Experimental results

Measurements on Mg (P63/mmc, hcp, 99.99% Mg) yield a heat of fusion of 8.8 kJ/mol.